Values from experiment

Experiment gives Ge3N4 (Fd-3m, γ, spinel) a shear modulus of 141 GPa.

Experiment gives Pr a shear modulus of 13.2 GPa.

Experiment gives Sn (β) a shear modulus of 18 GPa.

Experiment gives Ga (pseudotetragonal, 273 K) a shear modulus of 37.5 GPa.

Experiments find that Au (averaged experimental value referred to 0 K, 0 K) has a shear modulus of 30.3 GPa.

Experiments find that Al (approximate, rounded average value) has a shear modulus of 25 GPa.

Experiments find that Fe (300 K) has a shear modulus of 83.1 GPa.

Experiments find that LiF (sqrt(C44(C11-C12)/2) from single-crystal constants, 300 K) has a shear modulus of 45.8 GPa.

Experiment gives Nb (quasi-isotropic, 298 K) a shear modulus of 36.94 GPa.

Experiments find that Mg (P63/mmc, A3, 298 K) has a shear modulus of 17.3 GPa.

Experiments find that Au (798 K) has a shear modulus of 17.46 GPa.

Experiments find that Zn (maximum over directions, in the basal plane) has a shear modulus of 48.7 GPa.

Experiment gives NiAl (Pm-3m, polycrystal, B2, 298 K) a shear modulus of 71.5 GPa.

Experiment gives SmS (Fm-3m, NaCl type, along [111]) a shear modulus of 41.69 GPa.

Experiment gives Cu (288 K) a shear modulus of 43.7 GPa.

Experiment gives Pb (Fm-3m, polycrystal, fcc) a shear modulus of 8.6 GPa.

Experiments find that Si (isotropic aggregate from single-crystal data) has a shear modulus of 66.6 GPa.

Experiment gives C (Fd-3m, diamond) a shear modulus of 550 GPa.

Experiment gives Ce (γ, fcc, 298 K) a shear modulus of 12 GPa.

Experiments find that Ag (Fm-3m, fcc) has a shear modulus of 29.5 GPa.

Experiment gives Cu (approximate) a shear modulus of 44 GPa.

Experiment gives KCl a shear modulus of 8.5 GPa.

Experiments find that U (low reliability) has a shear modulus of 70.3 GPa.

Experiments find that Pr has a shear modulus of 14.7 GPa.

Experiments find that Au (0 K) has a shear modulus of 30.3 GPa.

Experiments find that Sn (I41/amd, A5) has a shear modulus of 19.91 GPa.

Experiment gives ZnO (P63mc, wurtzite, Voigt average from measured single-crystal stiffnesses) a shear modulus of 43 GPa.

Experiments find that Ti2AlC (MAX phase, hexagonal) has a shear modulus of 119 GPa.

Experiment gives CsAl(SO4)2(H2O)12 (Hill average of single-crystal constants, 298 K) a shear modulus of 8.19 GPa.

Experiment gives Zr (polycrystal) a shear modulus of 35.8 GPa.

Experiment gives ZnO (ceramic, hexagonal, polycrystal average computed from measured single-crystal data, 293 K) a shear modulus of 45 GPa.

Experiment gives Tb (P63/mmc, hcp) a shear modulus of 22.8 GPa.